Measured properties

When Pb (cubic, 298 K) is measured, the bulk modulus is 45 GPa.
When ThGeO4 (I41/amd, powder, zircon, third-order Birch-Murnaghan fit, 298 K) is measured, the bulk modulus is 166 GPa.
Researchers measured MgSiO3 (R-3, ilmenite) and found that its bulk modulus is 210 GPa.
Researchers measured SiO2 (amorphous, adiabatic, 298 K) and found that its bulk modulus is 36 GPa.
When Be2SiO4 (phenacite, adiabatic, 298 K) is measured, the bulk modulus is 213 GPa.
When Rb is measured, the bulk modulus is 2.5 GPa.
Researchers measured Ce0.47Th0.53 and found that its bulk modulus is 28 GPa.
When In (isothermal, 298 K) is measured, the bulk modulus is 39 GPa.